Reported measurements

Task: give the experimental result for Nd1.85Ce0.15CuO4 (T').
Answer: superconducting temperature 24 K

Task: give the experimental result for TmBaSrCu3O7.
Answer: superconducting temperature 88 K

Q: What superconducting temperature has been measured for Zr3Bi (Pm-3n, A15, high-pressure synthesis; highest reported, composition may deviate from 3:1)?
A: 3.4 K.

Q: What superconducting temperature has been measured for Y2Ba4Cu7O15 (Y247, approximate)?
A: 92 K.

Task: give the experimental result for Sr2Ca2Cu3O8 (I4/mmm, maximum Tc).
Answer: superconducting temperature 90 K

Task: give the experimental result for YBa2Cu3O7 (maximum Tc, oxygen content 7-δ).
Answer: superconducting temperature 93 K

Task: give the experimental result for Nb2.5SnV0.5.
Answer: superconducting temperature 14.2 K

Q: What superconducting temperature has been measured for PrOs4Sb12 (Im-3, filled skutterudite, upper of two transitions)?
A: 1.887 K.